formula, source, Curie-Weiss temperature [K]
"CeGa2 (P6/mmm, AlB2 type, along c)", experimental, -107
"LuVO3 (distorted perovskite, annealed sample)", experimental, -220